Experimental results

KAl2(AlSi3O10)(OH)2 (muscovite, for He) by measurement -> activation energy of diffusion 87 kJ/mol
La0.6Sr0.4CoO3 (film, perovskite, approximate, bulk of grains, oxygen-deficient, below 800 C, for Fe) by measurement -> activation energy of diffusion 340 kJ/mol